Values from experiment

As measured, CeCO3F (bastnaesite, Ce 3d5/2, survey scan; natural La-bearing mineral, for Ce) is found to have a core-level binding energy of 884.31 eV.
As measured, Al2Si2O5(OH)4 (kaolinite, 2p, for Si) is found to have a core-level binding energy of 102.7 eV.